Na0.46Bi0.46Ba0.08TiO3 (P4mm, film, tetragonal, at 1 kHz, PLD film on Pt/TiO2/SiO2/Si, 298 K) by measurement -> static permittivity 1000
MgTi2O5 (at 1 MHz, 293 K) by measurement -> static permittivity 16
Mg2SiO4 (ceramic, forsterite, at 1 MHz) by measurement -> static permittivity 6.5
CuCl (F-43m, zincblende, unclamped) by measurement -> static permittivity 10
Se (gray, at 3.3 cm wavelength) by measurement -> static permittivity 8.5
RbHSO4 (tensor component 33, at 100 kHz, along c, 298 K) by measurement -> static permittivity 10
CaWO4 (tetragonal, doped with 0.03% Gd and 0.03% Er) by measurement -> static permittivity 12
NaBr (Fm-3m, NaCl structure, 350 K) by measurement -> static permittivity 6.4
La2Ti2O7 (ceramic) by measurement -> static permittivity 50
LaAlO3 (substrate at microwave frequency) by measurement -> static permittivity 23
PbZr0.52Ti0.48O3 (film, sputtered film, 520 nm thick) by measurement -> static permittivity 610
KH2AsO4 (constant strain, in the basal plane) by measurement -> static permittivity 53
BeO (ceramic, at 1 MHz, commercial dense beryllia ceramic, 298 K) by measurement -> static permittivity 6.4
TiO2 (ceramic, microwave frequency) by measurement -> static permittivity 100
InSb (77 K) by measurement -> static permittivity 18
Ba2NaNb5O15 (tungsten bronze, along c) by measurement -> static permittivity 50
PbNb2O6 (ceramic, orthorhombic K-tungsten bronze, poled, free (constant stress), along poling axis) by measurement -> static permittivity 225
Pb0.45Ca0.55Fe0.5Nb0.5O3 (ceramic, perovskite, microwave frequency) by measurement -> static permittivity 91
GaSb (300 K) by measurement -> static permittivity 16
SiO2 (at 94 GHz, along b, 298 K) by measurement -> static permittivity 4.4
Pb0.925Bi0.05(Zr0.93Ti0.07)O3 (ceramic, poled, 295 K) by measurement -> static permittivity 388
MgO (ceramic, at 8.5 GHz, density 3.30 g/cm3) by measurement -> static permittivity 9.7
SiO2 (approximate value) by measurement -> static permittivity 3.5
BaO2 (I4/mmm, C11, at 2 MHz) by measurement -> static permittivity 11